Measured properties

composition	bond length (measured) [Å]
Rb2Mo6S6 (P63/m, powder, Tl2Mo6Se6 type, within Mo3 triangle, for Mo-Mo)	2.6